formula	refractive index (lab-measured)
PbSeO4 (Pnma, at 589 nm, kerstenite, least principal value)	2
SiO2 (amorphous, at 266 nm, fused silica)	1.5
Na2Mg(B6O8(OH)4)2(H2O)4 (P21/c, at 589 nm, aristarainite, greatest principal value)	1.5
(NH4)2SO3(H2O) (at 589 nm)	1.5
MgSO4(H2O)4 (at 589 nm, greatest principal value)	1.5
Ca3Al2SiO8 (at 589 nm, least principal value)	1.7
Cs2LiYCl6 (at 305 nm)	1.8
Gd2O3 (film, at 700 nm)	1.8
K2Cr2O7 (at 589 nm, triclinic, least principal value)	1.7
CaF2 (ceramic, at 10000 nm, hot pressed)	1.3
TiO2 (I41/amd, at 532 nm, anatase, bulk, in the basal plane, 298 K)	2.5
Ca4Al2O6(NO3)2(H2O)10 (at 589 nm, hexagonal, along c)	1.5
GaN (P63mc, at 1240 nm, wurtzite, at 1 eV)	2.3
Si3N4 (amorphous, film, sputtered)	2
Al(OH)3 (at 589 nm, bayerite, average index)	1.6
CaTiO3 (at 589 nm, perovskite, mean index)	2.4
BaTiO3 (at 546 nm, tetragonal, in the basal plane)	2.5
Ba(OH)2(H2O)8 (C2/c, at 589 nm, monoclinic, middle principal value)	1.5
CaAl12O19 (at 589 nm, in the basal plane)	1.8
(N2H4)2(H2GeF6) (at 589 nm, monoclinic, greatest principal value)	1.5
Na2B(OH)4Cl (at 589 nm, teepleite, tetragonal)	1.5
Pb5Si4O8(OH)10 (at 589 nm, plumbotsumite, orthorhombic)	1.9
Sc(NO3)3(H2O)4 (at 589 nm, least principal value)	1.4
SiO2 (at 589 nm, γ-tridymite, middle principal value)	1.5